Laboratory data

- K2ReCl6 (for Re, 300 K): effective paramagnetic moment (experimental) 3.25 μB
- Nd2Co12P7 (P-6, polycrystal, Zr2Fe12P7 type, two-sublattice Curie-Weiss fit above 180 K, Nd moment fixed at 3.62, for Co): effective paramagnetic moment (experimental) 1.09 μB
- La2NiO4 (low-temperature Curie-Weiss region below 100 K, for Ni): effective paramagnetic moment (experimental) 1.8 μB
- Tb3Ni7B2 (P63/mmc, for Ni): effective paramagnetic moment (experimental) 1.58 μB
- CaLaBaCu2.94Fe0.06O7 (Curie-Weiss fit 80-300 K, whole moment assigned to Fe, for Fe): effective paramagnetic moment (experimental) 5.676 μB
- HoCo4B (for Co): effective paramagnetic moment (experimental) 2.38 μB
- CoTiO3 (R-3, ilmenite, for Co): effective paramagnetic moment (experimental) 5.17 μB
- GdCo3B2 (per formula unit, one Gd, for Gd): effective paramagnetic moment (experimental) 8.05 μB